Experimental results

formula, source, superconducting temperature [K]
"Y0.7Gd0.3Ba2Cu3O6.68 (polycrystal, orthorhombic)", measured, 80
"Nb3Sn (Pm-3n, beta-W type)", measured, 18
"Ti65Nb25Ta10 (polycrystal, recrystallized 875 C, then cold drawn wire)", measured, 8.6
"Ca12Al14O32 (film, 2e+21 carriers per cm³, C12A7 electride, onset, epitaxial electride film)", measured, 0.4
"La1.85Sr0.15CuO4 (ceramic, approximate value, sintered sample)", measured, 36
"YBa2Cu3O7 (Pmmm, maximum value)", measured, 93
"La0.3Ce0.3Pr0.2Nd0.1Sm0.1O0.5F0.5BiS2 (P4/nmm, layered P4/nmm)", measured, 3.4
ZrOs2 (Laves), measured, 3
Zr0.7Be0.3 (amorphous), measured, 2.8
HgBa2CaCu2O6 (Hg-1212), measured, 120
Zn (crystalline state), measured, 0.88
"Ti55Nb30Si15 (amorphous, melt-quenched amorphous alloy)", measured, 4.9
"YBa2Cu3O7 (film, approximate, good-quality films, oxygen content 7-x)", measured, 90
"Sn4As3 (R-3m, laitakarite type)", measured, 1.2
Pb (zero magnetic field), measured, 7.2
"Y0.9Ge0.1C1.35 (I-43d, D5_c)", measured, 11
"PbTe (Tl-doped, maximum, p-type)", measured, 1.4
Mo2B, measured, 4.7
"YBa2Cu3O7 (ceramic, zero resistance, sintered)", measured, 91
Cu2Mo6S8 (Chevrel), measured, 11
B2OsSc (B2LuRu type (oP16)), measured, 1.3
V2.95Ga, measured, 14
LaPt4Ge12 (filled skutterudite), measured, 8.3
"BiLi (α, tetragonal)", measured, 2.5
Bi2Sr2CaCu2O8.27 (Bi2212), measured, 84
"Nb3Ge (film, A15, getter-sputtered film, 1025 C table temperature, resistive midpoint, lower than optimum films)", measured, 20
ErMo6S8, measured, 2.2
Nb3Sn (A15), measured, 18
Ba2SmCu3O7 (one rounded value for the whole rare-earth series), measured, 90
Nb0.5Ti0.5 (arc-melted), measured, 9.5
"Nb0.4Re0.6 (I-43m, A12)", measured, 2.4
"YRuB2 (powder, LuRuB2 type)", measured, 7.6